Experimental results

InP (2.9e+16 carriers per cm³, n-type, 293 K) | experimental | electron mobility 3260 cm²/(V s)
InP (2e+15 carriers per cm³, n-type, Fe-doped, partly compensated, LEC-grown, Hall, 77 K) | experimental | electron mobility 19990 cm²/(V s)
As2S3 (approximate, 298 K) | experimental | electron mobility 1 cm²/(V s)
HgI2 (polycrystal, PVD layer, drift) | experimental | electron mobility 88 cm²/(V s)
ZnO (film, 4.5e+18 carriers per cm³, n-type, Ga-doped, grown by CVD, 298 K) | experimental | electron mobility 40 cm²/(V s)
Si (lightly doped, high quality bulk, 300 K) | experimental | electron mobility 1500 cm²/(V s)
AgBr (Hall and drift mobilities equal, 298 K) | experimental | electron mobility 60 cm²/(V s)
Al0.48In0.52As | experimental | electron mobility 800 cm²/(V s)